Measured properties

Researchers measured CaF2 (Fm-3m, fluorite) and found that its zone-centre TO phonon is 260 cm⁻¹.